Experimental results

K2La(NO3)5(H2O)2 (greatest principal value) | lab-measured | refractive index 1.56
PbMoO4 (I41/a, at 3750 nm, along c) | lab-measured | refractive index 2.1455
KAlSi3O8 (at 589 nm, sanidine (monoclinic, disordered), middle principal value) | lab-measured | refractive index 1.527
TeO2 (Pbca, at 589 nm, tellurite, middle principal value) | lab-measured | refractive index 2.18